When HgTe (F-43m, cubic ZnS type, mean cation polyhedral modulus, equals crystal's by symmetry) is measured, the bulk modulus is 44 GPa.
Researchers measured Al2O3 and found that its bulk modulus is 253 GPa.
Researchers measured CaMgSi2O6 (C2/c, diopside, 298 K) and found that its bulk modulus is 108 GPa.
Researchers measured KCl (Fm-3m, NaCl structure, adiabatic) and found that its bulk modulus is 18 GPa.